composition & method & cohesive energy [kcal/mol] \\
\hline
Sb (enthalpy of atomisation at 298 K, 298 K) & experiment & 63.23 \\